Experimental results

Pd6.5Ag0.5Pb4 (P3121, at 470 nm, norilskite, Ro, natural mineral, in the basal plane) | experimental | reflectance 51.1 %
Cu2FeSnS4 (I-42m, at 580 nm, stannite, R1, lower of two polarised values, natural mineral) | experimental | reflectance 28.6 %
Pb2Bi2S5 (at 370 nm, cosalite, mean over grains, unpolarised, natural mineral) | experimental | reflectance 43.5 %
Pd8As3 (at 650 nm, stillwaterite, R1, polished section) | experimental | reflectance 54.4 %
FeS2 (Pnnm, polycrystal, at 370 nm, marcasite, mean over grains, unpolarised, in air) | experimental | reflectance 38.7 %
Pt (at 8270 nm) | experimental | reflectance 96.9 %
Cu9Fe9S16 (P-42m, at 580 nm, mooihoekite) | experimental | reflectance 37.8 %
Bi3Te2S (P-3m1, at 580 nm, sulphotsumoite, R1, lower of two polarised values) | experimental | reflectance 53.9 %
KI (at 94000 nm, residual-ray band) | experimental | reflectance 75 %
FeIn2S4 (indite, in air, visible light, rounded) | experimental | reflectance 29 %
PbSnS2 (Pnma, at 640 nm, teallite, R1, polished section) | experimental | reflectance 41.1 %
Hf (at 2384 nm, along c) | experimental | reflectance 74.7 %
KBr (at 52000 nm, residual-ray band) | experimental | reflectance 2.2 %
Bi2Te3 (tellurbismuth, white light (3050 K source), relative to pyrite 54.5%, mean over orientations, 298 K) | experimental | reflectance 61.5 %
CuBiS2 (Pnma, at 640 nm, emplectite, R2, higher polarised reflectance) | experimental | reflectance 38.8 %
Ni (at 800 nm, polished mirror) | experimental | reflectance 69.6 %
SiC (at 470 nm) | experimental | reflectance 21.9 %
Ag (at 10600 nm, 298 K) | experimental | reflectance 99 %
Cu2SnFeS4 (stannite) | experimental | reflectance 28 %
K (at 472 nm) | experimental | reflectance 86.9 %
CuFeS2 (I-42d, at 650 nm, chalcopyrite) | experimental | reflectance 45.8 %
Al (at 10000 nm) | experimental | reflectance 98 %
Si (at 399.9 nm) | experimental | reflectance 48.6 %
Cu9S5 (at 400 nm, digenite, mean over natural samples, polished section, unpolarised) | experimental | reflectance 28.5 %
HgSe (F-43m, at 580 nm, tiemannite) | experimental | reflectance 29 %
Au (film, at 1500 nm, chemically deposited) | experimental | reflectance 96.7 %
Fe3S4 (Fd-3m, at 580 nm, greigite, polished section, natural mineral) | experimental | reflectance 31.9 %
TlFe2S3 (at 640 nm, picotpaulite, R2, higher reflectance of polished section) | experimental | reflectance 34.7 %
Ag4SeS (at 600 nm, aguilarite, in air, unpolarised, mean of natural mineral) | experimental | reflectance 32.3 %
Ni9Sb2S8 (P4/mmm, at 700 nm, tučekite, R2, polished section, natural mineral with minor Fe, Co) | experimental | reflectance 53.1 %
Sn (I41/amd, at 640 nm, tetragonal, R1, higher of two polarisations) | experimental | reflectance 86.7 %
TiO2 (P42/mnm, at 540 nm, rutile, minimum) | experimental | reflectance 21 %